Experimental results

## SiC (polycrystal)
Experimental results
Young's modulus: 400 GPa

## CaCO3 (in the basal plane)
Experimental results
Young's modulus: 88.3 GPa